Laboratory data

| formula | static permittivity, measured |
|---|---|
| Ta2O5 (film, at 0.1-50 kHz, anodized film) | 25 |
| Ba4.2933Sm9.4044Ti17.2Al0.8O54 (ceramic, at microwave frequency) | 72.1 |
| GaN (in the basal plane) | 9.5 |
| Bi12SiO20 (298 K) | 45.5 |
| CaCO3 (aragonite, field along vibration direction of least refractive index, least principal value) | 6.55 |
| Pb0.6Ca0.4Zr0.6Fe0.2Nb0.2O3 (ceramic, at 3.02 GHz) | 140.7 |
| BeO (ceramic, microwave substrate) | 6.3 |
| Al2O3 (R-3c, sapphire, 10^4 to 9x10^9 Hz, in the basal plane, 773 K) | 9.92 |
| Ba4(Pr0.5Sm0.5)9.333Ti16.75Al1.667O54 (ceramic, orthorhombic tungsten bronze, at microwave frequency) | 72.5 |
| LiNa3MoO4(H2O)6 (at 1 kHz, in the basal plane, 298 K) | 6.7 |
| InAs (F-43m, zinc blende, 300 K) | 14.55 |
| La1.2Lu0.8O3 (film) | 23 |
| LaSrAlTiO6 (ceramic, microwave) | 35 |
| CaTi0.4Mg0.2Nb0.4O3 (ceramic, microwave) | 47.3 |
| SiC | 10.03 |
| NiO (at 100 kHz, 298 K) | 11.9 |
| Ba0.88Bi0.12Mg0.06Sn0.06Ti0.88O3 (ceramic) | 1550 |
| Bi3.2Sm0.8Ti3O12 (ceramic, randomly oriented plate-like grains) | 270 |
| BaTiO3 (free, transducer material) | 1700 |
| SiO2 (amorphous, at 1 kHz, high-hydroxyl low-alkali silica, 298 K) | 3.95 |
| PbO (298 K) | 25.9 |
| BaTiO3 (along c, 298 K) | 150 |
| BaTiO3 (clamped, at 250 MHz, along a, 298 K) | 2300 |
| Ba3MgNb2O9 (ceramic, microwave frequency) | 31 |